- BaB2O4 (β, r22, unclamped, magnitude only): Pockels coefficient (lab-measured) 2.5 pm/V
- GaP (at 1150 nm, r41, clamped): Pockels coefficient (lab-measured) -1.1 pm/V
- KNbO3 (orthorhombic, r51, unclamped): Pockels coefficient (lab-measured) 120 pm/V
- KH2PO4 (at 546 nm, r41, unclamped): Pockels coefficient (lab-measured) 8.77 pm/V
- Li2B4O7 (at 633 nm, r13, unclamped): Pockels coefficient (lab-measured) 3.74 pm/V